Experimental results

composition, source, transverse speed of sound [m/s]
"Er (P63/mmc, hcp)", measured, 1810
"CdS (P63mc, wurtzite, thickness shear, piezoelectrically stiffened, along a)", measured, 1800
Cu (mean value), measured, 2260
"Zn4Si2O7(OH)2(H2O) (hemimorphite, single observed shear mode, near a-c plane; along = direction cosines, along [0.169,0.023,-0.985], 298 K)", measured, 3310
V (293 K), measured, 2770
"LiTaO3 (slow shear mode, along a)", measured, 3370
"TeO2 (paratellurite, polarised [010], from elastic constants and density, along [100])", measured, 3320
"Si (polarised along [1-10], along [110])", measured, 4670
"Zn4Si2O7(OH)2(H2O) (hemimorphite, single observed shear mode, near b-c plane; along = direction cosines, along [0.022,-0.500,0.866], 298 K)", measured, 3150
"Ag (Fm-3m, fcc)", measured, 1690
Ni (along [100]), measured, 3830
"Ni (approximate typical value, 298 K)", measured, 3000
"Mo (Im-3m, bcc)", measured, 3350
"Fe (polycrystal, electrolytic)", measured, 3240
"Zn4Si2O7(OH)2(H2O) (hemimorphite, single observed shear mode, near b-c plane; along = direction cosines, along [-0.021,0.966,0.256], 298 K)", measured, 2430
"BaTiO3 (ceramic, poled ceramic, constant D, 298 K)", measured, 3160
"NaCN (Fm-3m, cubic, NaCl type (NaCN I), slow transverse mode, along [110], 353 K)", measured, 720
"Zn4Si2O7(OH)2(H2O) (hemimorphite, single observed shear mode, near a-b plane; along = direction cosines, along [-0.975,0.218,0.033], 298 K)", measured, 2620
BeO, measured, 6770
"Fe3C (Pnma, cementite, orthorhombic, 300 K)", measured, 3050
"Zn4Si2O7(OH)2(H2O) (hemimorphite, single observed shear mode, near b-c plane; along = direction cosines, along [0.008,0.500,0.866], 298 K)", measured, 3220
"TeO2 (slow shear wave, along [110])", measured, 616
"LiNbO3 (R3c, polarised along Z, along X)", measured, 4800
"LiNbO3 (slow shear mode, along a)", measured, 4030